Laboratory data

## KClO4 (at 589 nm, rhombic, least principal value)
Lab-measured results
refractive index: 1.4717

## BaF2 (Fm-3m, at 9724 nm, fluorite)
Lab-measured results
refractive index: 1.4051